formula & method & unit cell \\
\hline
CdSe (300 K) & experiment & a = 4.3 Å, c = 7.01 Å \\
Al3(PO4)(SO4)2(OH)2(H2O)14 (rossiantonite, triclinic) & experiment & c = 11.14 Å \\
Ce4Si3S12 (trigonal) & experiment & c = 7.99 Å \\
Ag3Sn (Ae type) & experiment & a = 2.99 Å, b = 5.14 Å, c = 4.77 Å \\
Li2NiPO4F (orthorhombic) & experiment & b = 6.29 Å \\
TlYP2O7 (NaFeP2O7 (I) type) & experiment & a = 7.7 Å, b = 10.93 Å, c = 8.64 Å \\
CuI (metastable hexagonal) & experiment & a = 4.25 Å, c = 20.86 Å \\
DyFeO3 (powder, orthorhombic perovskite, Pbnm setting) & experiment & a = 5.31 Å, b = 5.6 Å, c = 7.63 Å \\